Experimental results

AgGaGeS4 (orthorhombic) was studied experimentally, and its unit cell equals a = 12.04 Å.
As measured, Ag2S (acanthite) is found to have a unit cell of a = 9.47 Å, b = 6.92 Å, c = 8.28 Å.
FeS (P-62c, troilite 2H) was studied experimentally, and its unit cell equals a = 5.96 Å, c = 11.76 Å.
KY(WO4)2 (wolframite type) was studied experimentally, and its unit cell equals a = 10.64 Å, b = 10.35 Å, c = 7.54 Å.
Sm (rhombohedral, 298 K) was studied experimentally, and its unit cell equals a = 3.63 Å, c = 26.21 Å.
Ba(Gd0.5Sb0.5)O3 (Fm-3m, (NH4)3FeF6 type ordered perovskite) was studied experimentally, and its unit cell equals a = 8.44 Å.
Eu2GeS4 (monoclinic) was studied experimentally, and its unit cell equals a = 6.64 Å.
As measured, CaMnO2.972 (powder, orthorhombic perovskite) is found to have a unit cell of a = 5.28 Å, c = 5.27 Å.
V3O7 (monoclinic, 298 K) was studied experimentally, and its unit cell equals a = 21.92 Å, b = 3.68 Å, c = 18.34 Å.
ZrO2 (monoclinic (baddeleyite), 298 K) was studied experimentally, and its unit cell equals a = 5.17 Å.
NaCdZn2F7 (Fd-3m, pyrochlore) was studied experimentally, and its unit cell equals a = 10.31 Å.
As measured, Tl2CaBa2Cu2O8 (Tl-2122, tetragonal, nominal oxygen content, not determined) is found to have a unit cell of c = 29.3 Å.